Experimental results

Q: What activation energy of diffusion has been measured for Al (fcc, for Al)?
A: 1.4 eV.

Task: give the experimental result for NaCl (for Ni).
Answer: activation energy of diffusion 1.1 eV